Laboratory data

| compound | resistivity [μΩ cm], measured |
|---|---|
| Nb (700 K) | 32 |
| Cu (standard conductor-grade value, 293 K) | 1.8 |
| Ho (at normal temperature, along a) | 101 |
| Al64Cu20Ru15Si1 (quasicrystal, 298 K) | 2560 |
| Pb (polycrystal, 200 K) | 14 |
| Ag (conductivity) | 1.5 |
| Cu (293 K) | 1.7 |
| Mg (conductivity, rounded to integer) | 4.3 |
| Na (residual resistivity subtracted, 295 K) | 4.8 |
| Re (soft, 293 K) | 21 |
| HfC (face-centred cubic) | 37 |
| WC | 19 |
| Cu (film, 500 nm thick patterned line, annealed 400 °C) | 2.1 |
| U (273 K) | 28 |
| C (graphite, pyrolytic graphite, along a) | 60 |
| Pt (hard platinum, 293 K) | 10 |